Experimental results

Measurements on Ag0.76Zn0.24 (α) yield a vacancy migration energy of 0.56 eV.
Measurements on Au (diffusion activation energy minus vacancy formation energy) yield a vacancy migration energy of 0.82 eV.
Measurements on LiI (for Li) yield a vacancy migration energy of 0.43 eV.
By experiment, one obtains for Cu a vacancy migration energy of 0.71 eV.
By experiment, one obtains for KCl (for K) a vacancy migration energy of 0.68 eV.
By experiment, one obtains for PbF2 (orthorhombic, for F) a vacancy migration energy of 0.36 eV.
Measurements on Al (Fm-3m, fcc) yield a vacancy migration energy of 0.62 eV.
By experiment, one obtains for LiBr (for Li, 433 to 633 K) a vacancy migration energy of 0.43 eV.
Measurements on KCl (anion vacancy; diffusion activation energy minus half Schottky energy, for Cl) yield a vacancy migration energy of 0.9 eV.
Measurements on BaF2 (Fm-3m, fluorite, for F) yield a vacancy migration energy of 0.62 eV.
Measurements on Pb yield a vacancy migration energy of 0.54 eV.
Measurements on CsCl (β, for Cs, 553 to 733 K) yield a vacancy migration energy of 0.6 eV.
By experiment, one obtains for BaF2 (free vacancy, for F) a vacancy migration energy of 0.57 eV.
By experiment, one obtains for SiC (P63mc, 4H, annealed ion-implanted samples, for C, along a) a vacancy migration energy of 3.6 eV.
By experiment, one obtains for KCl (cation vacancy, migration enthalpy, for K) a vacancy migration energy of 0.74 eV.
Measurements on BeO (cation vacancy, migration enthalpy, for Be) yield a vacancy migration energy of 2.43 eV.
By experiment, one obtains for Ta (bcc) a vacancy migration energy of 1.1 eV.
Measurements on Ge (Fd-3m, diamond) yield a vacancy migration energy of 0.2 eV.
By experiment, one obtains for CeO2 (doped with trivalent oxides, dilute range, deduced from experiments, approximate, for O) a vacancy migration energy of 0.61 eV.
Measurements on NaF (for Na) yield a vacancy migration energy of 0.95 eV.
Measurements on PbBr2 (for Br) yield a vacancy migration energy of 0.23 eV.
Measurements on Au (for Au) yield a vacancy migration energy of 0.83 eV.
By experiment, one obtains for RbCl (enthalpy at elevated temperatures, for Rb) a vacancy migration energy of 0.66 eV.
Measurements on Fe0.907O (wustite, from tracer diffusion at fixed vacancy content, for Fe) yield a vacancy migration energy of 1.2879 eV.
By experiment, one obtains for AgCl (jump enthalpy, for Ag) a vacancy migration energy of 0.306 eV.
By experiment, one obtains for GaAs (activation energy for diffusion of grown-in group III vacancies, epilayers on GaAs, for Ga, 1073 to 1273 K) a vacancy migration energy of 3.4 eV.
Measurements on NaCl (anion diffusion activation energy minus half the Schottky energy, for Cl) yield a vacancy migration energy of 1.1 eV.
Measurements on NaCl (cation vacancy, for Na) yield a vacancy migration energy of 0.68 eV.
Measurements on Fe (bcc) yield a vacancy migration energy of 0.55 eV.
Measurements on NaCl (from doped material, for Na) yield a vacancy migration energy of 0.63 eV.
By experiment, one obtains for PbCl2 (for Pb, 433 to 583 K) a vacancy migration energy of 0.6 eV.
Measurements on KI (anion vacancy, for I) yield a vacancy migration energy of 1.5 eV.